The bandgap of Pb2Nb2Se4O15 is approximately 3.15 eV. PbGa2S4 has a bandgap of 2.38 eV. Lead tetroxide (Pb3O4) is a semiconductor whose bandgap is around 2.14 eV. What is the bandgap of protactinium (Pa)? It has none, as it is a metal.